Values from experiment

Researchers measured Mo3Si (amorphous) and found that its superconducting temperature is 7.5 K. When YBa2Cu3O6.7 (Y123) is measured, the superconducting temperature is 60 K. When Nb22Pd18Rh17Sc21Zr22 (Pm-3m) is measured, the superconducting temperature is 9.7 K. Researchers measured Hg0.8Cr0.2Ba2Ca2Cu3O8.1 (1223, as synthesised, midpoint, nominal composition) and found that its superconducting temperature is 92 K. When Mo22Re22Ru28Pd10Pt18 (P63/mmc, hcp) is measured, the superconducting temperature is 1.6 K. Researchers measured Nb3Al (Pm-3n, polycrystal, A15, wire, rapid heating and quenching, annealed at 800 C, contains stacking faults) and found that its superconducting temperature is 18 K. Researchers measured V3Ge (Pm-3n, film, A15, as-grown, undamaged) and found that its superconducting temperature is 6.5 K. When Sm1.2Mo6Se8 (hR15) is measured, the superconducting temperature is 6.8 K. When La (β) is measured, the superconducting temperature is 6 K. Researchers measured NbSn2 and found that its superconducting temperature is 2.7 K. Researchers measured Nb0.77Si0.23 (Pm-3n, A15, made by explosive compression, off-stoichiometric, 23 at.% Si) and found that its superconducting temperature is 19 K. When SrFe1.85Pd0.15As2 is measured, the superconducting temperature is 8.7 K. When YBa2Cu3O6.91 (Pmmm, orthorhombic, approximate) is measured, the superconducting temperature is 90 K. Researchers measured YBa2Cu3O7 (ceramic, orthorhombic 123, zero resistance, oxygen content 7-δ with δ < 0.2) and found that its superconducting temperature is 90 K. When TlCa2Ba2Cu3O9 (tetragonal, nominal oxygen content, printed as Oy) is measured, the superconducting temperature is 115 K. Researchers measured GdMo6Se8 (hR15) and found that its superconducting temperature is 5.6 K.